Values from experiment

KMgCl(SO4)(H2O)3 (kainite) by measurement -> unit cell a = 19.76 Å, b = 16.26 Å, c = 9.57 Å
Sb2S2O (kermesite) by measurement -> unit cell b = 8.21 Å
W3Nb14O44 (tetragonal cell) by measurement -> unit cell a = 21.02 Å, c = 3.824 Å
Li10Pb3 (D8_3) by measurement -> unit cell a = 10.082 Å
Mg (cph) by measurement -> unit cell a = 3.21 Å
Al10Cu2La (I4/mmm, tetragonal) by measurement -> unit cell a = 8.8 Å, c = 5.17 Å
Ca0.1Sr0.9F2 (298 K) by measurement -> unit cell a = 5.765 Å
Al(OH)3 (bayerite) by measurement -> unit cell a = 5.06 Å, b = 8.67 Å, c = 4.71 Å